Measured properties

composition	unit cell (experimental)
GaFeO3	a = 8.751 Å, b = 9.399 Å, c = 5.081 Å
La10Si6O27 (P3, apatite)	a = 9.725 Å, c = 7.189 Å
SrSO4 (celestine, natural, 0.5-1.0% BaO)	a = 8.377 Å, b = 5.35 Å, c = 6.873 Å
Ca(BH4)2 (powder, P-4 or P42nm, 305 K)	a = 6.919 Å, c = 4.347 Å
SiO2 (high quartz, 848 K)	a = 4.999 Å
KTaF6 (tetragonal, KNbF6 type)	a = 5.2 Å, c = 10.05 Å
Hg3CrO4S2 (edoylerite, monoclinic)	c = 7.443 Å
Ca10(SiO4)3(SO4)3(F0.16Cl0.48(OH)1.36) (apatite, monoclinic, unique axis c)	a = 9.476 Å, b = 9.508 Å, c = 6.919 Å
Fe2Nb (P63/mmc, C14 (MgZn2 type))	a = 4.83 Å, c = 7.88 Å
Ba4Si3Se9Br2 (hexagonal)	a = 10.167 Å, c = 12.436 Å
RbIn(OH)PO4 (tetragonal)	a = 9.4 Å, c = 11.179 Å
Zr0.6Al0.4O1.8 (powder, monoclinic, metastable solid solution, calcined 1200 C)	a = 5.159 Å, b = 5.242 Å, c = 5.322 Å
SrCl2 (cF12)	a = 6.97 Å
ZnSe (F-43m, zinc blende, 300 K)	a = 5.667 Å
Ca (P63/mmc, β, hcp)	a = 3.98 Å, c = 6.52 Å
ZrCo2 (Fd-3m, MgCu2 type)	a = 6.935 Å
CuSe1.428Te0.615 (bambollaite)	a = 5.466 Å, c = 5.632 Å
Cr2CdO4 (cF56)	a = 8.61 Å
UFe2Al10 (YbFe2Al10 type)	a = 8.919 Å, b = 10.2 Å, c = 9.014 Å
Ca7.97Mg9.47Fe0.56P12O48 (stanfieldite, 298 K)	a = 22.797 Å, b = 9.983 Å, c = 17.052 Å
ZnBaOS (orthorhombic)	a = 3.962 Å, b = 12.854 Å, c = 6.117 Å
Ca0.18Mg0.78Fe1.04Si2O6 (high pigeonite, 1233 K)	a = 9.858 Å, b = 9.053 Å, c = 5.329 Å
Ti (Im-3m, bcc, high-temperature phase, above 882 C)	a = 3.32 Å
Cr (bcc)	a = 2.88 Å
MnS (powder, γ, 4.2 K)	c = 6.426 Å
NdAl3(BO3)4 (R32, huntite)	a = 9.342 Å
Al4.341Fe0.092Ti0.160Si1.406O9.703 (mullite, mullite phase in sintered ceramic)	a = 7.555 Å, b = 7.697 Å, c = 2.89 Å
Ca8.5NaAl6O18 (orthorhombic)	a = 10.875 Å, b = 10.859 Å, c = 15.105 Å
AsSbS3 (getchellite, natural mineral)	a = 11.85 Å, b = 8.99 Å, c = 10.16 Å
Cu2S (film, tetragonal)	a = 3.996 Å, c = 11.287 Å
UO2(NO3)2(H2O)6 (orthorhombic)	a = 11.58 Å, b = 13.2 Å, c = 8.04 Å
ThS2	a = 4.283 Å, b = 7.275 Å, c = 8.617 Å